Experimental results

When KCoF3 (perovskite) is measured, the Néel temperature is 114 K.
Researchers measured YbCuGe (hexagonal) and found that its Néel temperature is 4.2 K.
When ZnFe2O4 (spinel, approximate) is measured, the Néel temperature is 10 K.
Researchers measured UNi2Al3 and found that its Néel temperature is 4.6 K.
When Cr5S6 is measured, the Néel temperature is 168 K.
When La0.6Sr0.4FeO3 (film, 100 nm epitaxial film on SrTiO3 (001)) is measured, the Néel temperature is 250 K.
When HoFeO3 (Fe sublattice ordering) is measured, the Néel temperature is 644 K.
When Ho2PdSi3 is measured, the Néel temperature is 7.7 K.
When Ho (listed as magnetic ordering temperature) is measured, the Néel temperature is 135 K.
Researchers measured MnI2 (P-3m1, trigonal) and found that its Néel temperature is 3.4 K.
When Eu is measured, the Néel temperature is 94 K.
Researchers measured TbRu2Ge2 and found that its Néel temperature is 32 K.
Researchers measured Ca0.75La0.25MnO3 and found that its Néel temperature is 165 K.
When LaTiO3 (perovskite, GdFeO3-type distortion, canted antiferromagnet) is measured, the Néel temperature is 150 K.
Researchers measured MnPSe3 and found that its Néel temperature is 74 K.
Researchers measured V2O3 (monoclinic, approximate, first-order, coincides with insulator-metal and structural transition) and found that its Néel temperature is 150 K.